Experimental results

Sb2S3 (573 to 773 K) | measured | linear thermal expansion coefficient 17 10⁻⁶/K
NaCl (cubic) | measured | linear thermal expansion coefficient 40 10⁻⁶/K
Ba8Ga16Ge30 (type-I clathrate, 300 to 973 K) | measured | linear thermal expansion coefficient 14 10⁻⁶/K
CsBr (600 K) | measured | linear thermal expansion coefficient 61 10⁻⁶/K
Mg1.76Fe0.24SiO4 (olivine, natural sample, along b, 296 to 1333 K) | measured | linear thermal expansion coefficient 14 10⁻⁶/K
Ho5Co6Sn18 (I41/acd, polycrystal, Tb5Rh6Sn18 type, along c, 295 to 443 K) | measured | linear thermal expansion coefficient 14 10⁻⁶/K
Ag (273 to 673 K) | measured | linear thermal expansion coefficient 21 10⁻⁶/K
In (273 to 373 K) | measured | linear thermal expansion coefficient 30 10⁻⁶/K
CaAl2Si2O8 (anorthite) | measured | linear thermal expansion coefficient 4.8 10⁻⁶/K
Al2TiO5 (ceramic) | measured | linear thermal expansion coefficient 0.5 10⁻⁶/K
Zn (500 K) | measured | linear thermal expansion coefficient 33 10⁻⁶/K
GdTaO4 (fergusonite, along c) | measured | linear thermal expansion coefficient 13 10⁻⁶/K